Reported measurements

Experiment gives V3Ga (Pm-3n, A15) a unit cell of a = 4.819 Å.
Experiments find that CaTi2O4(OH)2 (kassite) has a unit cell of a = 9.02 Å, b = 9.56 Å, c = 5.26 Å.
Experiments find that SmOOH (monoclinic) has a unit cell of a = 6.13 Å, b = 3.77 Å, c = 4.38 Å.
Experiment gives V35Ti35Cr10Fe10Co10 (Im-3m, bcc, as-cast, nominal composition, minor Ti-rich regions seen by SEM) a unit cell of a = 3.03 Å.
Experiments find that RuS2 (Pa-3, laurite) has a unit cell of a = 5.61 Å.
Experiments find that Ge4Bi2Te7 (trigonal) has a unit cell of a = 4.264 Å, c = 73.271 Å.
Experiment gives NaF (Fm-3m, halite type) a unit cell of a = 4.614 Å.
Experiments find that Zr (P6/mmm, ω, metastable, recovered from high pressure, 298 K) has a unit cell of a = 5.036 Å, c = 3.109 Å.
Experiments find that CeNi3In6 (LaNi3In6 type) has a unit cell of a = 4.385 Å, b = 7.537 Å, c = 12.06 Å.
Experiment gives CoSbTe (marcasite type, 298 K) a unit cell of a = 5.257 Å, b = 6.248 Å, c = 3.844 Å.
Experiment gives Tl4O3 (monoclinic) a unit cell of c = 7.622 Å.
Experiments find that SmFe1.4Al0.6 (P63/mmc, MgZn2 type) has a unit cell of a = 5.36 Å, c = 8.68 Å.
Experiment gives Ru7B3 (P63mc, Th7Fe3 type) a unit cell of a = 7.469 Å, c = 4.713 Å.
Experiment gives NaCa5Al10Si3P5O36(H3O2)6(H2O)8 (viseite) a unit cell of a = 13.65 Å.
Experiments find that BaMnF4 (powder, orthorhombic, setting A2_1am) has a unit cell of a = 5.99 Å, b = 15.08 Å, c = 4.22 Å.
Experiment gives Y6Al3.33S14 (Ce6Al3.33S14 type) a unit cell of a = 9.58 Å, c = 6.07 Å.
Experiment gives SrCuO2 (orthorhombic) a unit cell of a = 3.56 Å, b = 16.32 Å, c = 3.92 Å.
Experiments find that Ca9.37Sr0.63(PO4)6F2 (P63/m, apatite) has a unit cell of a = 9.39 Å, c = 6.901 Å.
Experiments find that La0.2Sr0.8TiO3 (R-3c, powder, rhombohedral perovskite, hexagonal axes, 298 K) has a unit cell of a = 5.536 Å, c = 13.538 Å.
Experiments find that Eu1.30Sr1.70Cu2O5.65 (orthorhombic) has a unit cell of a = 3.744 Å, b = 11.337 Å, c = 20.047 Å.
Experiments find that Hg (β, body-centred tetragonal) has a unit cell of a = 3.995 Å, c = 2.825 Å.
Experiments find that CaSO4(H2O)2 (gypsum, monoclinic) has a unit cell of a = 10.47 Å, b = 15.15 Å, c = 6.28 Å.
Experiment gives Ir3Si4 (powder, Rh3Si4 type) a unit cell of c = 5.774 Å.
Experiments find that Bi4Ti2.50Fe0.50O11.81 (layered perovskite, 298 K) has a unit cell of a = 5.411 Å, b = 5.451 Å, c = 32.83 Å.
Experiments find that Al4C3 (δ (6H)) has a unit cell of a = 3.408 Å, c = 15.923 Å.
Experiment gives WO2 (distorted rutile, rutile-type subcell of distorted form) a unit cell of a = 4.86 Å, c = 2.77 Å.
Experiments find that ZnO2 (cubic) has a unit cell of a = 4.871 Å.
Experiments find that Pb2Au (I4/mcm, CuAl2 type (C16)) has a unit cell of a = 7.31 Å, c = 5.64 Å.
Experiment gives GdCr2Al20 (Fd-3m, CeCr2Al20 type) a unit cell of a = 14.41 Å.
Experiments find that Nb4N3 (I4/mmm, tetragonal ordered) has a unit cell of a = 4.382 Å, c = 8.632 Å.
Experiments find that Ca2Ga2GeOS6 (tetragonal) has a unit cell of a = 9.215 Å, c = 6.004 Å.
Experiment gives Zn0.8Cd0.2S0.8Se0.2 (P63mc, powder, hexagonal, C6mc, NaCl flux, broad weak lines, 298 K) a unit cell of a = 3.92 Å, c = 6.42 Å.